| Material | $E_g$ (eV) |
|---|---|
| LaOCuS | 3.1 |
| CuTh₂ | 0 |